In the laboratory, Ag (for S, 873 to 1173 K) shows a diffusion prefactor D0 of 1.65 cm²/s.
According to lab measurements, Si (intrinsic, substitutional dopant, for Sb) has a diffusion prefactor D0 of 12.9 cm²/s.
In the laboratory, Si (for P, 1373 to 1523 K) shows a diffusion prefactor D0 of 20.2 cm²/s.
In the laboratory, Ti0.88Al0.12 (β, for Al, 1256 to 1523 K) shows a diffusion prefactor D0 of 9e-05 cm²/s.
In the laboratory, K (low-temperature term of two-exponential fit, for K) shows a diffusion prefactor D0 of 0.05 cm²/s.
In the laboratory, GaP (for Ga, 1273 to 1463 K) shows a diffusion prefactor D0 of 2 cm²/s.
According to lab measurements, AgBr (approximate, for Pb, 423 to 523 K) has a diffusion prefactor D0 of 0.04 cm²/s.
In the laboratory, Cu (trace Ni, for Ni) shows a diffusion prefactor D0 of 1.7 cm²/s.
According to lab measurements, Fe (Im-3m, polycrystal, α, for Co, 911 to 1041 K) has a diffusion prefactor D0 of 7.19 cm²/s.
According to lab measurements, SiO2 (amorphous, film, borosilicate source, for B) has a diffusion prefactor D0 of 0.000316 cm²/s.
According to lab measurements, Ta (dilute limit, for T) has a diffusion prefactor D0 of 0.00037 cm²/s.
In the laboratory, PbTe (for Te, 773 to 1073 K) shows a diffusion prefactor D0 of 2.7e-06 cm²/s.